Experimental results

Sr4Al14O25 (orthorhombic) by measurement -> unit cell a = 24.78 Å, b = 8.49 Å, c = 4.89 Å
Li9.81Sn0.81P2.19S12 (tetragonal, 300 K) by measurement -> unit cell a = 8.74 Å, c = 12.72 Å
Sr(Fe0.5Mo0.5)O3 (perovskite, (NH4)3FeF6 type) by measurement -> unit cell a = 7.89 Å
Tl4SnS4 (monoclinic) by measurement -> unit cell a = 8.39 Å
Al5Rh (decagonal quasicrystal, rounded period along tenfold axis, along c) by measurement -> unit cell c = 16 Å
CaCe2S4 (cubic, solid solution CaS-Ce2S3) by measurement -> unit cell a = 8.62 Å
BaBi4Ti4O15 (Aurivillius, m = 4) by measurement -> unit cell a = 5.44 Å, b = 5.43 Å, c = 41.69 Å
Pb9Sb8S21 (semseyite) by measurement -> unit cell b = 12.01 Å
FeSi2 (β, orthorhombic) by measurement -> unit cell a = 9.86 Å, b = 7.79 Å, c = 7.83 Å
Ge (diamond, 290 K) by measurement -> unit cell a = 5.65 Å
FeO(OH) (lepidocrocite) by measurement -> unit cell c = 3.86 Å
TlReO4 (I41/a, β, scheelite type, form stable above 123 C) by measurement -> unit cell a = 5.76 Å, c = 13.33 Å